Values from experiment

composition, source, linear thermal expansion coefficient [10⁻⁶/K]
"Sc (P63/mmc, α, hcp (A3), in the basal plane, 297 K)", measured, 7.6
"MgSiO3 (perovskite, along c, 77 to 298 K)", measured, 5.9
"BN (ceramic, hot-pressed, parallel orientation, 298 to 973 K)", measured, 0.89
"Ta (Im-3m, bcc, 300 K)", measured, 6.64
"Sc2W3O12 (along c, 10 to 450 K)", measured, -5.74
Zn (273 to 373 K), measured, 30.1
Sr (600 K), measured, 22.2
Pb (293 to 473 K), measured, 30.5